Measured properties

Si (undoped float-zone, 298 to 1448 K) | measured | vacancy formation energy 3.6 eV
Ge (deduced as self-diffusion activation energy minus vacancy migration energy) | measured | vacancy formation energy 2.7 eV